Reported measurements

According to lab measurements, Ti (hexagonal, in the basal plane, 298 K) has a linear thermal expansion coefficient of 9.5 10⁻⁶/K.
In the laboratory, Al2O3 (at 273 or 293 K, along c) shows a linear thermal expansion coefficient of 5.6 10⁻⁶/K.
According to lab measurements, InN (powder, along a, 298 K) has a linear thermal expansion coefficient of 3.6 10⁻⁶/K.
According to lab measurements, Al6Si2O13 (mullite, sintered mullite, along a) has a linear thermal expansion coefficient of 3.9 10⁻⁶/K.
In the laboratory, Cr (Im-3m, bcc, 293 K) shows a linear thermal expansion coefficient of 5 10⁻⁶/K.
In the laboratory, S (biaxial crystal, first principal axis) shows a linear thermal expansion coefficient of 21.4 10⁻⁶/K.
In the laboratory, Be (hcp, 273 to 373 K) shows a linear thermal expansion coefficient of 11 10⁻⁶/K.
According to lab measurements, Zn (along a, 200 K) has a linear thermal expansion coefficient of 10.4 10⁻⁶/K.
According to lab measurements, MgAl2O4 (spinel, 293 to 1273 K) has a linear thermal expansion coefficient of 8.5 10⁻⁶/K.
In the laboratory, B4C (mean coefficient) shows a linear thermal expansion coefficient of 4.5 10⁻⁶/K.
In the laboratory, C (Fd-3m, diamond, natural diamond, 1000 K) shows a linear thermal expansion coefficient of 4.4 10⁻⁶/K.
According to lab measurements, Sn (tetragonal, largest principal-axis value) has a linear thermal expansion coefficient of 30.5 10⁻⁶/K.
In the laboratory, Pd (1073 K) shows a linear thermal expansion coefficient of 16.12 10⁻⁶/K.
In the laboratory, Ru (in the basal plane, 300 K) shows a linear thermal expansion coefficient of 5.8 10⁻⁶/K.
In the laboratory, Al6Si2O13 (mullite, 298 to 1273 K) shows a linear thermal expansion coefficient of 5.1 10⁻⁶/K.
According to lab measurements, CaSrZr8(PO4)12 (ceramic, NZP type, bulk, 298 to 773 K) has a linear thermal expansion coefficient of 1.4 10⁻⁶/K.
According to lab measurements, Cr2O3 (hexagonal, 298 to 1373 K) has a linear thermal expansion coefficient of 9 10⁻⁶/K.
According to lab measurements, Ni (573 K) has a linear thermal expansion coefficient of 14.4 10⁻⁶/K.
In the laboratory, NaI (298 K) shows a linear thermal expansion coefficient of 43.8 10⁻⁶/K.
In the laboratory, FeTiO3 (R-3, ilmenite, mean up to 1050 C, along c) shows a linear thermal expansion coefficient of 9.6 10⁻⁶/K.
According to lab measurements, NbB2 (along c, 1100 to 1800 K) has a linear thermal expansion coefficient of 9.42 10⁻⁶/K.
In the laboratory, Na (273 to 323 K) shows a linear thermal expansion coefficient of 70 10⁻⁶/K.
In the laboratory, CaGeO3 (perovskite, along c, 520 to 673 K) shows a linear thermal expansion coefficient of 10.5 10⁻⁶/K.
In the laboratory, Na (Im-3m, bcc, 298 K) shows a linear thermal expansion coefficient of 70 10⁻⁶/K.